compound & method & Young's modulus [GPa] \\
\hline
W (99.5 wt% W, sintered, hot swaged and annealed) & experiment & 415 \\
BeO (ceramic, α, 99% BeO ceramic, density 2.90 g/cm3) & experiment & 351 \\
Ni (polycrystal) & experiment & 206.84 \\
SiC (F-43m, polycrystal, 3C, 298 K) & experiment & 457 \\
WTe2 (monolayer) & experiment & 149.1 \\
Ca & experiment & 20.59 \\
Ge (along [111], 298 K) & experiment & 155 \\
SiO2 (amorphous, fused quartz, 298 K) & experiment & 72.8 \\